Measured properties

compound, source, extinction coefficient
"SiC (at 400 nm, in the basal plane)", measured, 0.000191